composition	diffusion prefactor D0 (experimental) [cm²/s]
Cu0.9Zn0.1 (α, chemical interdiffusion coefficient, for Zn, 973 to 1183 K)	0.13
ZrO2 (film, oxide layer on Zr, for O, 673 to 1173 K)	0.001
Co0.406Mn0.2045Ni0.389 (polycrystal, for Co, 1293 to 1433 K)	0.22
Al (for Mg, 668 to 850 K)	0.12
Fe (Im-3m, bcc, interstitial solute, for N)	0.003
Fe (Fm-3m, γ, for Fe)	0.58
W (α, interdiffusion at 5 at.% Ru, from highest temperatures, for Ru, 1573 to 2298 K)	0.0055
Co0.891Ni0.109 (for Co, 1417 to 1570 K)	0.21